Measured properties

compound, source, unit cell
SiO2 (low quartz (trigonal)), experimental, "a = 4.91 Å, c = 5.4 Å"